In the laboratory, Si (acceptor, 0/- transition, for Cu) shows a defect level above the valence band of 0.49 eV. In the laboratory, GaAs (acceptor, Cu-related, tentatively Cu on Ga site, for Cu) shows a defect level above the valence band of 0.16 eV. In the laboratory, ZnS (single donor (0/+), for Fe) shows a defect level above the valence band of 1.8 eV. In the laboratory, Si (double donor, +/++ transition, activation energy for hole emission, for vacancy) shows a defect level above the valence band of 0.13 eV. According to lab measurements, Si (donor, for FeB pair) has a defect level above the valence band of 0.1 eV. According to lab measurements, SiC (shallow boron acceptor, for B) has a defect level above the valence band of 0.35 eV. According to lab measurements, Si (acceptor ionization energy, for In) has a defect level above the valence band of 0.16 eV. According to lab measurements, Zn0.63Mn0.37Se (acceptor, Ni2+ to Ni+ optical ionization, for Ni, 5 K) has a defect level above the valence band of 1.8 eV.